Laboratory data

formula	work function (lab-measured) [eV]
W ((310) face, cold field emitter)	4.5
Ir ((100) face, fcc)	5.7